{"formula": "MoS2 (multilayer flake transistor contacts, n-type, with Sc)", "source": "experimental", "Schottky barrier for electrons [meV]": 30}
{"formula": "MoTe2 (exfoliated channel, flat-band condition, with Ni)", "source": "experimental", "Schottky barrier for electrons [meV]": 100}
{"formula": "MoS2 (few-layer, n-type, at flatband voltage, approximate, with Ti)", "source": "experimental", "Schottky barrier for electrons [meV]": 50}